composition, source, static permittivity
"Ba3MgTa2O9 (ceramic, complex perovskite, microwave frequency, undoped, sintered 1600 C for 50 h)", measured, 25